Measured properties

Experiment gives SrTiO3 (listed for cooling from 900 °C) a linear thermal expansion coefficient of 10.3 10⁻⁶/K.

Experiment gives VO2 (monoclinic, low-temperature, tensor component alpha22, along b, 298 to 334 K) a linear thermal expansion coefficient of 1.22 10⁻⁶/K.